Experimental results

## Yb4NiB13 (P4/mnc, 298 K)
Measured results
unit cell: a = 7.16 Å